compound	cohesive energy (lab-measured) [kJ/mol]
W (bcc, 0 K)	848
Sr (sublimation energy at 25 C, 298 K)	164
W (bcc)	835.5
Re (heat of sublimation to monatomic gas)	779